composition, source, standard entropy [cal/(mol K)]
LaAl2 (298 K), measured, 24
"Ni3Ti (hexagonal, 298 K)", measured, 25
VO2 (298 K), measured, 12
"SrO (Fm-3m, NaCl type, 298 K)", measured, 13
BiCl3 (298 K), measured, 46
"VC0.88 (Fm-3m, NaCl type, 298 K)", measured, 6.6
"SiO2 (β-quartz (low-temperature quartz), 298 K)", measured, 10
"NaAlSi2O6(H2O) (analcime, 298 K)", measured, 56
Co(NH3)5Cl3 (298 K), measured, 88
USi (298 K), measured, 16
"Al6Si2O13 (mullite, 298 K)", measured, 66
"KBr (NaCl type, 298 K)", measured, 23
"Na2Al2Si2O8 (crystalline, not glass, 298 K)", measured, 59
Pt (face-centered cubic), measured, 10
CaSiO3 (pseudo-wollastonite), measured, 21
CaAl2Si2O7(OH)2(H2O) (lawsonite), measured, 56
"Al6Si2O13 (mullite, 298 K)", measured, 61
ZrCl3 (298 K), measured, 35
"MgTiO3 (geikielite, 298 K)", measured, 18
LaCl3 (298.15 K), measured, 33
Sr3(PO4)2, measured, 70
SrMoO3 (298 K), measured, 31
ZnSb (298 K), measured, 20
"PtS2 (P-3m1, 298 K)", measured, 18